| formula | formation enthalpy [kJ/mol], measured |
|---|---|
| NaNH4HPO4(H2O)4 (298 K) | -2856 |
| Tb2O3 (cubic, 298 K) | -1865.2 |
| Mg3(PO4)2 | -3790 |
| NaO2 (cubic, 298 K) | -260.7 |
| I2O5 | -158.2 |
| TiC (Fm-3m, rock-salt, 298 K) | -184.46 |
| SiP (relative to white phosphorus, 298 K) | -62 |
| Ca2SiO4 (monoclinic, 298 K) | -2255.2 |